Measured properties

Experiments find that K2NaCrF6 (Fm-3m, elpasolite) has a unit cell of a = 8.28 Å.

Experiments find that ZrN (Fm-3m, B1) has a unit cell of a = 4.58 Å.